Ge0.07GaN (P63mc, film, 5.5e+19 carriers per cm³, wurtzite, direct, n-type, sputtered at 150 W, N-deficient, UV-Vis Tauc plot, 298 K) by measurement -> optical gap 3.0 eV
WS2 (monolayer, direct, monolayer, absorption coefficient squared extrapolation) by measurement -> optical gap 2.0 eV
ZnO (direct) by measurement -> optical gap 3.4 eV
VO2 (P21/c, monoclinic M1, insulating phase) by measurement -> optical gap 0.6 eV
CuInSe2 (I-42d, film, chalcopyrite, direct allowed, approximate value, Se-rich precursor heated at 400 °C, Tauc plot) by measurement -> optical gap 1.0 eV
Si (amorphous, film, hydrogenated a-Si:H, approximate) by measurement -> optical gap 1.8 eV
In2O3 (film, direct allowed, 50 nm thick, annealed at 300 C, Tauc plot) by measurement -> optical gap 3.6 eV
AgInS2 (film, direct-transition (αhν)^2 extrapolation, p-type co-evaporated film, optical transmittance) by measurement -> optical gap 1.9 eV
B (R-3m, beta-rhombohedral, from maximum slope of photoresponse edge, photoconductivity) by measurement -> optical gap 1.4 eV
C (amorphous, film, a-C, sputtered at 5 W, reflectance and transmittance) by measurement -> optical gap 0.7 eV
Ga2O3 (film, β, printed 2D film, UV-vis Tauc plot) by measurement -> optical gap 4.8 eV
Ni0.075Mg0.925O (Fm-3m, film, rocksalt, optical transmission) by measurement -> optical gap 4.8 eV
As2S3 (amorphous, film) by measurement -> optical gap 2.5 eV
AgI (β, optical absorption, 298 K) by measurement -> optical gap 2.8 eV
GaP by measurement -> optical gap 2.3 eV
SmTe (Fm-3m, NaCl structure, approximate) by measurement -> optical gap 0.6 eV